formula	work function (lab-measured) [eV]
Si (typical value)	4.8